## Mg3(VO4)2 (Cmce, fundamental absorption boundary, optical absorption)
Experimental results
optical gap: 3.85 eV

## CdSe (300 K)
Experimental results
optical gap: 1.7 eV

## In0.73Ga0.27As0.64P0.36 (film, direct, epitaxial on InP, square-root absorption fit, optical absorption)
Experimental results
optical gap: 0.94 eV

## As1.3Sb0.7S3 (amorphous, bulk chalcogenide glass, optical absorption)
Experimental results
optical gap: 2.1 eV

## BaTiO3 (amorphous, film, direct allowed, as deposited, 150 nm thick, predominantly amorphous, transmittance Tauc plot)
Experimental results
optical gap: 3.93 eV

## InN (P63mc, film, 7.5e+18 carriers per cm³, wurtzite, n-type, absorption edge at Fermi wave vector, includes Burstein-Moss shift, spectroscopic ellipsometry, in the basal plane)
Experimental results
optical gap: 0.79 eV

## K0.95Na0.05Ta0.58Nb0.42O3 (direct allowed extrapolation, optical absorption, 298 K)
Experimental results
optical gap: 3.2 eV

## CuCNS (β, p-type, excess CNS, diffuse reflectance)
Experimental results
optical gap: 3.6 eV

## SnO2 (approximate one-photon absorption edge)
Experimental results
optical gap: 3.4 eV

## TiO2 (I41/amd, powder, anatase, from absorption edge onset near 400 nm, hydrothermal powder, UV-vis diffuse reflectance)
Experimental results
optical gap: 3.1 eV

## Si0.88H0.12 (amorphous, film, a-Si:H, 12 at% H, glow discharge, deposited at 300 C, Tauc plot)
Experimental results
optical gap: 1.81 eV

## Cu2O (cubic, direct forbidden transition, (αhν)^(2/3) extrapolation, optical absorption Tauc plot, 298 K)
Experimental results
optical gap: 1.96 eV